Measured properties

compound & method & bond length [Å] \\
\hline
C (graphene, for C-C) & experiment & 1.42 \\
PrN (Fm-3m, NaCl type (B1), for Pr-N) & experiment & 2.568 \\
VS4 (metal-metal distance within pair, paired phase, for V-V) & experiment & 2.83 \\
MgTe (tetrahedrally coordinated structure, for Mg-Te) & experiment & 2.77 \\
NiS (P63/mmc, α, NiAs type, metallic phase, for Ni-Ni, along c) & experiment & 2.675 \\
CeNi3 (hP24, for Ce-Ni) & experiment & 2.86 \\
CuFeS2 (I-42d, chalcopyrite, for Fe-S) & experiment & 2.256 \\
EuO (for Eu-O) & experiment & 2.57 \\